Measured properties

YbInAu (P-62m, powder, Fe2P type) was studied experimentally, and its unit cell equals a = 7.71 Å, c = 4.03 Å.
As measured, Fe(SO4)(OH)(H2O)2 (parabutlerite) is found to have a unit cell of a = 20.13 Å, b = 7.38 Å, c = 7.22 Å.
Er6Ga1.5Ni2.5 (I4/mcm, powder, Y3Rh2 type) was studied experimentally, and its unit cell equals a = 11.42 Å, c = 24.47 Å.
As measured, Ga41V8 (R-3, hexagonal axes) is found to have a unit cell of a = 13.94 Å, c = 14.89 Å.
Ca0.922Ba0.300Mn0.923In1.570(PO4)3 (alluaudite type, 296 K) was studied experimentally, and its unit cell equals a = 12.47 Å, b = 12.94 Å, c = 6.56 Å.
As measured, Sr0.5TaO3 (P4/mbm, tetragonal tungsten bronze) is found to have a unit cell of a = 12.41 Å, c = 3.9 Å.
Cs (Im-3m, bcc) was studied experimentally, and its unit cell equals a = 6.08 Å.
As measured, CsCeS2 (R-3m, α-NaFeO2 type) is found to have a unit cell of a = 4.26 Å, c = 23.99 Å.
Cd2(OH)2SO4 (β) was studied experimentally, and its unit cell equals a = 11.55 Å, b = 7.71 Å, c = 6.49 Å.
As measured, Pb3MgNb2O9 (film, tetragonally distorted perovskite, in-plane, strained MOCVD film on SrTiO3 or SrRuO3/SrTiO3) is found to have a unit cell of a = 4.04 Å.
AgTaO3 (orthorhombic perovskite, pseudo-monoclinic perovskite subcell, a = b, not the orthorhombic cell, 293 K) was studied experimentally, and its unit cell equals a = 3.93 Å.
As measured, Pb10(VO4)6(OH)2 (P63/m, apatite) is found to have a unit cell of a = 10.16 Å, c = 7.46 Å.